Table 9. Band gap of some solids
Material	$E_g$ (eV)
LiF	13.7
LiBaF3	9.8